Reported measurements

## Si (intrinsic, for Tl)
Experimental results
activation energy of diffusion: 3.9 eV

## GaP (for Ga, 1273 to 1463 K)
Experimental results
activation energy of diffusion: 4.5 eV

## W (for W)
Experimental results
activation energy of diffusion: 6.6347 eV

## Si (for Au, 973 to 1573 K)
Experimental results
activation energy of diffusion: 0.39 eV